Measured properties

Measurements on Y1.75Eu0.10Tm0.30Ca0.85Fe4.15Ge0.85O12 (Ia-3d, film, garnet, nominal composition, LPE film) yield a saturation magnetisation of 0.0272 T.
By experiment, one obtains for Pr1Gd2Ga0.5Fe4.5O12 (Ia-3d, garnet, flux-grown) a saturation magnetisation of 0.0152 T.
Measurements on MnBi (298 K) yield a saturation magnetisation of 0.754 T.
Measurements on Cu2MnAl yield a saturation magnetisation of 0.691 T.